Values from experiment

By experiment, one obtains for Tl (P63/mmc, hcp, for Au, along a) a diffusion prefactor D0 of 0.00053 cm²/s.
Measurements on Nb (Im-3m, bcc, above 270 K, for H) yield a diffusion prefactor D0 of 0.0005 cm²/s.
By experiment, one obtains for Ti (polycrystal, β, first (high-Q) term of two-exponential fit, for V, 1173 to 1813 K) a diffusion prefactor D0 of 3.4 cm²/s.
Measurements on Si (intrinsic, for P, 1423 to 1623 K) yield a diffusion prefactor D0 of 0.074 cm²/s.